Experiment gives POBr3 (298 K) a formation enthalpy of -458.1 kJ/mol.

Experiment gives NaClO3 (298 K) a formation enthalpy of -366 kJ/mol.

Experiments find that YCl3 (monoclinic, 298 K) has a formation enthalpy of -1000 kJ/mol.

Experiment gives CsCl (298 K) a formation enthalpy of -443 kJ/mol.